| formula | refractive index, measured |
|---|---|
| Si (at 10000 nm) | 3.4 |
| TlBr0.457I0.543 (at 12000 nm, 298 K) | 2.4 |
| Al2O3 (R-3c, at 9.993e+07 nm, sapphire, microwave, at 3 GHz, along c) | 3.4 |
| Cs6Te(MoO4)6(H2O)7 (at 589 nm, greatest principal value) | 1.7 |
| AlAs (near the band-gap wavelength) | 3.2 |
| CaMoO4 (along c) | 2 |
| MnSO4(H2O)5 (at 589 nm, middle principal value, 298 K) | 1.5 |
| NH4NaHPO4(H2O)4 (at 589 nm, microcosmic salt, middle principal value) | 1.4 |